Reported measurements

Researchers measured SiO2 (amorphous, fused quartz, 293 K) and found that its bulk modulus is 36.9 GPa.

Researchers measured Li (Im-3m, bcc) and found that its bulk modulus is 12.7 GPa.

Researchers measured V (powder, isothermal, Birch-Murnaghan fit with K' fixed at 4.27) and found that its bulk modulus is 154 GPa.

Researchers measured Al2O3 (adiabatic, 298 K) and found that its bulk modulus is 250 GPa.

Researchers measured TeO2 (paratellurite, adiabatic, 298 K) and found that its bulk modulus is 45 GPa.

Researchers measured NaCl (from single-crystal elastic constants, 298 K) and found that its bulk modulus is 24.2 GPa.

When KI (Pm-3m, CsCl structure, high-pressure phase, equation-of-state fit extrapolated to zero pressure) is measured, the bulk modulus is 10.1 GPa.

Researchers measured AgI (bcc, from elastic constants, 613 K) and found that its bulk modulus is 13.5 GPa.